Experimental results

compound, source, thermal conductivity [W/(m K)]
Cu (293 K), measured, 394
Tl (100 K), measured, 56
NaCl (500 K), measured, 4
"YB66 (YB66 type, 300 K)", measured, 2
Cu (366 K), measured, 374
La3S4 (300 K), measured, 2.5
"Cu (residual resistivity ratio 300, 200 K)", measured, 414.6
"KH2PO4 (I-42d, tetragonal, along c)", measured, 1.3